- K2Mg(SO4)2(H2O)6 (at 656.3 nm, picromerite, greatest principal value): refractive index (experimental) 1.4731
- Ca12Al14O33 (cubic, anhydrous): refractive index (experimental) 1.61
- TiO2 (I41/amd, anatase, birefringent crystal): refractive index (experimental) 2.49
- SiO2 (at 589 nm, low tridymite, monoclinic, greatest principal value, 293 K): refractive index (experimental) 1.474
- SiO2 (amorphous, before nitrogen implantation): refractive index (experimental) 1.46
- Mg5(CO3)4(OH)2(H2O)4 (P21/c, at 589 nm, hydromagnesite, middle principal value): refractive index (experimental) 1.53
- Na3AlF6 (at 500 nm): refractive index (experimental) 1.33
- Pt (film, at 2500 nm, indicative, varies with preparation): refractive index (experimental) 3.775
- Mn3Al2(SiO4)3 (Ia-3d, at 589 nm, spessartite garnet): refractive index (experimental) 1.79
- BaSO4 (Pnma, at 589 nm, baryte, greatest principal value, 373 K): refractive index (experimental) 1.6464
- Fe2(SO4)3(H2O)9 (at 589 nm, coquimbite, along c): refractive index (experimental) 1.572
- ZnSe (film, at 600 nm): refractive index (experimental) 2.57
- TiO2 (amorphous, film, at 550 nm, cathodic arc deposited, 298 K): refractive index (experimental) 2.56
- Na2Cr2O7(H2O)2 (at 589 nm, monoclinic, middle principal value): refractive index (experimental) 1.699
- C0.697H0.303 (amorphous, film, a-C:H, from methane, 400 V bias): refractive index (experimental) 2.08
- InAs (at band gap photon energy): refractive index (experimental) 3.52
- Ba2NaNb5O15 (at 501.7 nm, greatest principal value, 293 K): refractive index (experimental) 2.388
- Na3Li3Al2F12 (Ia-3d, at 589 nm, cryolithionite): refractive index (experimental) 1.3393
- CaCO3 (R-3c, calcite, higher of the two principal indices, greatest principal value): refractive index (experimental) 1.66
- NH4H2PO4 (at 404.7 nm, tetragonal, in the basal plane, 298 K): refractive index (experimental) 1.5396
- As2S3 (amorphous, film, at 1002 nm, 298 K): refractive index (experimental) 2.6217
- NiSeO4(H2O)6 (at 656 nm, along c): refractive index (experimental) 1.5089
- NH4H2PO4 (at 1064 nm, in the basal plane): refractive index (experimental) 1.507
- KAl3Si3O10(OH)2 (at 589 nm, muscovite, Fe-free, least principal value): refractive index (experimental) 1.552